## Sm2Fe17N3 (slightly nitrogen-deficient, N3-delta, 373 K)
Experimental results
magnetic anisotropy constant: 7 MJ/m³

## Co (hexagonal, uniaxial KU1, 298 K)
Experimental results
magnetic anisotropy constant: 0.41 MJ/m³

## Ho3Fe5O12 (Ia-3d, garnet, 300 K)
Experimental results
magnetic anisotropy constant: -0.0005 MJ/m³

## Fe2O3 (powder, γ, magnitude)
Experimental results
magnetic anisotropy constant: 0.00464 MJ/m³

## FePt (P4/mmm, L1_0, uniaxial)
Experimental results
magnetic anisotropy constant: 7 MJ/m³

## Fe0.15Co0.25Ni0.6 (473 K)
Experimental results
magnetic anisotropy constant: -0.001 MJ/m³

## BaFe12O19 (uniaxial constant Ku1)
Experimental results
magnetic anisotropy constant: 0.33 MJ/m³

## Ni (Fm-3m, fcc, K1, 77 K)
Experimental results
magnetic anisotropy constant: -0.0845 MJ/m³